Q: What Curie temperature has been measured for BiMnO3 (C2/c, monoclinic C2/c)?
A: 106 K.

Task: give the experimental result for Pr0.67Ba0.22Sr0.11Mn0.95Fe0.05O3.
Answer: Curie temperature 134 K

Task: give the experimental result for Gd (P63/mmc, hcp).
Answer: Curie temperature 292 K

Task: give the experimental result for Ni2Mn1.32Co0.08In0.6 (polycrystal, austenite, austenite phase, transforms to martensite on cooling).
Answer: Curie temperature 338 K

Q: What Curie temperature has been measured for CrO2 (tetragonal)?
A: 396 K.

Q: What Curie temperature has been measured for La0.67Ca0.33MnO3 (sintered at 600 °C, polymeric precursor route)?
A: 241 K.

Task: give the experimental result for Mn2SnO4 (Fd-3m, spinel).
Answer: Curie temperature 58 K

Q: What Curie temperature has been measured for DyCo4B?
A: 420 K.

Q: What Curie temperature has been measured for Mn3SbN (coincides with cubic-to-tetragonal transition)?
A: 360 K.

Task: give the experimental result for Ga0.93Mn0.07As (film, as-grown, tensile strained epilayer on (Ga,In)As).
Answer: Curie temperature 56 K

Q: What Curie temperature has been measured for CoMnO3?
A: 394 K.

Task: give the experimental result for Ce0.6Tb0.4Ru2.
Answer: Curie temperature 12 K